Measured properties

In the laboratory, In2Te3 (cubic, 298 K) shows a standard entropy of 234.3 J/(mol K).
According to lab measurements, Sn (gray tin, 298 K) has a standard entropy of 44.73 J/(mol K).
In the laboratory, Bi (298.15 K) shows a standard entropy of 56.81 J/(mol K).
According to lab measurements, Sn (α (grey tin), cubic, 298 K) has a standard entropy of 44.3 J/(mol K).
According to lab measurements, As4S4 (α, monoclinic, 298.15 K) has a standard entropy of 254 J/(mol K).
According to lab measurements, Rb (Im-3m, bcc, 298.15 K) has a standard entropy of 76.74 J/(mol K).
In the laboratory, V2O3 (R-3c, corundum, 298.15 K) shows a standard entropy of 98.067 J/(mol K).
In the laboratory, Ag2Ga20S31 (298 K) shows a standard entropy of 1772 J/(mol K).